Bandgap
- PbBi₄Te₇: 0.2 eV
- Pb₂Se₂O₇: 3.49 eV
- PbGa₂S₄: 2.38 eV
- PbSb₂S₄: 1.13 eV